Laboratory data

Researchers measured Fe0.108Co0.297Ni0.202Rh0.073Ir0.320Zr2 (I4/mcm, CuAl2 type) and found that its superconducting temperature is 6.7 K.
When La1.89Na0.11CuO4 (resistive midpoint) is measured, the superconducting temperature is 16 K.
When NbN (film, ultrathin (about 5 nm) sputtered film on Si, deposited at 400 C) is measured, the superconducting temperature is 9.94 K.
Researchers measured TlBa2Ca3Cu4O11 (tetragonal) and found that its superconducting temperature is 120 K.
When HgBa2Ca3Cu4O10 (P4/mmm, nominal oxygen content) is measured, the superconducting temperature is 126 K.
Researchers measured Hf (P63/mmc, hcp) and found that its superconducting temperature is 0.13 K.
Researchers measured ErRh4B4 (reentrant superconductor) and found that its superconducting temperature is 8.6 K.
Researchers measured Sn (film, thin film) and found that its superconducting temperature is 4.1 K.